Laboratory data

composition & method & superconducting temperature [K] \\
\hline
Hg (solid, average isotopic mass 203.4) & experiment & 4.1 \\
KRb2C60 (Fm-3m, fcc, cryolite structure, average of two samples) & experiment & 25 \\
ZrN (Fm-3m, NaCl type) & experiment & 9.5 \\
In0.98Pb0.02 & experiment & 3.5 \\
LaPtSi (I41md, LaPtSi type) & experiment & 3.5 \\
FeSe (monolayer, single-layer film on SrTiO3 substrate, approximate, for SrTiO3) & experiment & 65 \\
Cu2Mo6O2S6 (R-3, Mo6PbS8 type) & experiment & 9 \\
La (β) & experiment & 6.1 \\
Tl2Ba2CuO6 (optimally doped) & experiment & 92 \\
Th & experiment & 1.4 \\
Ba(Fe0.93Co0.07)2As2 & experiment & 21 \\
CeCu2Si2 & experiment & 0.69 \\